Laboratory data

composition	superconducting temperature (measured) [K]
V0.5Ti0.5 (polycrystal, bcc, as cast)	7.8